Laboratory data

- U: Debye temperature (measured) 260 K
- Sr (low temperature limit): Debye temperature (measured) 147 K
- CaF2 (fluorite, calorimetric): Debye temperature (measured) 479 K
- KCl (Fm-3m, NaCl type, calorimetric): Debye temperature (measured) 232 K
- Nb (bulk value): Debye temperature (measured) 281 K
- CuInTe2 (low-temperature limit): Debye temperature (measured) 191.4 K
- KCl (Debye fit to specific heat data, calorimetric): Debye temperature (measured) 230 K
- Mn3SbN (P4/mmm, tetragonal antiperovskite, fit to specific heat below 10 K, calorimetric): Debye temperature (measured) 326 K
- Si (Debye fit where cv is half the Dulong-Petit value, calorimetric): Debye temperature (measured) 625 K
- TiNi2Sn (Fm-3m, Heusler): Debye temperature (measured) 290 K
- La (Debye fit near T = 0.3 theta, calorimetric): Debye temperature (measured) 130 K
- Nb0.1Mo0.9 (bcc): Debye temperature (measured) 487 K